Values from experiment

By experiment, one obtains for Ag (for Ag, 998 to 1223 K) a diffusion prefactor D0 of 0.895 cm²/s. By experiment, one obtains for V (bcc, normal lattice diffusion, lower-temperature branch, for V) a diffusion prefactor D0 of 0.36 cm²/s. Measurements on Ba (chemical diffusion, dilute solute, for H, 473 to 893 K) yield a diffusion prefactor D0 of 0.004 cm²/s. Measurements on NaCl (for Na) yield a diffusion prefactor D0 of 0.5 cm²/s. Measurements on Pt (for H, 613 to 903 K) yield a diffusion prefactor D0 of 0.006 cm²/s. By experiment, one obtains for Fe (polycrystal, γ, for Cu, 1198 to 1323 K) a diffusion prefactor D0 of 0.19 cm²/s. By experiment, one obtains for Cr0.69Fe0.31 (for Cr, 1223 to 1523 K) a diffusion prefactor D0 of 24.6 cm²/s. Measurements on SiO2 (amorphous, for He, 297 to 573 K) yield a diffusion prefactor D0 of 0.000304 cm²/s.